Measured properties

Experiment gives MgCl2(H2O)6 a density of 1.56 g/cm³. Experiments find that Ge2SbTe4 (Fm-3m, film, NaCl type, metastable) has a density of 6.23 g/cm³. Experiments find that MgSrSnSe4 (orthorhombic, calculated from X-ray cell) has a density of 4.554 g/cm³. Experiments find that SiC (β, face-centered cubic) has a density of 3.22 g/cm³. Experiment gives FeP a density of 6.24 g/cm³. Experiments find that Au (cubic, specific gravity of mineral) has a density of 19.3 g/cm³. Experiment gives AgBiS2 (300 K) a density of 7.02 g/cm³. Experiment gives BaTiSi3O9 (P-6c2, benitoite) a density of 3.7 g/cm³. Experiment gives SiO (amorphous, film, evaporated at 1050 C, 300 K) a density of 1.97 g/cm³. Experiments find that NH4NO3 (IV, orthorhombic) has a density of 1.7 g/cm³. Experiment gives KAlSiO4 (kaliophilite, hexagonal, 293 K) a density of 2.6 g/cm³. Experiments find that Fe3(AsO4)2(H2O)8 (P-1, symplesite, X-ray density from measured cell) has a density of 3.02 g/cm³. Experiments find that KNbO3 (perovskite type) has a density of 4.62 g/cm³. Experiments find that Cr (bulk, 300 K) has a density of 7.15 g/cm³. Experiment gives CrSi (P213, cubic) a density of 5.42 g/cm³. Experiment gives FeOOH (goethite (alpha)) a density of 4.264 g/cm³. Experiments find that Pm (293 K) has a density of 7.264 g/cm³. Experiment gives Fe3Al2(SiO4)3 (Ia-3d, almandine (garnet), calculated from unit cell, given as specific gravity) a density of 4.315 g/cm³. Experiments find that CsI (CsCl type) has a density of 4.5 g/cm³. Experiments find that U (P42/mnm, β, tetragonal, 993 K) has a density of 18.11 g/cm³. Experiment gives As a density of 5.72 g/cm³. Experiments find that Co2SiO4 (Pnma, olivine, 298 K) has a density of 4.706 g/cm³. Experiment gives EuEr2S4 (Pnma, CaFe2O4 type) a density of 6.18 g/cm³. Experiments find that CaS (Fm-3m, oldhamite, specific gravity) has a density of 2.58 g/cm³. Experiments find that Ge5Bi2Te8 (trigonal, calculated from X-ray cell) has a density of 6.936 g/cm³. Experiment gives CaTiSiO5 (sphene, natural gem, from specific gravity) a density of 3.52 g/cm³. Experiments find that Li4ZrO4 (Cc, monoclinic) has a density of 3.86 g/cm³. Experiment gives CoBe12 a density of 2.493 g/cm³. Experiments find that Mn3(AsO3)2 (armangite, calculated from X-ray cell) has a density of 4.47 g/cm³. Experiments find that Ge2As2S6 (amorphous) has a density of 3.07 g/cm³. Experiment gives CaSO4(H2O)2 (gypsum, pigment, specific gravity) a density of 2.36 g/cm³. Experiments find that U (293 K) has a density of 19 g/cm³.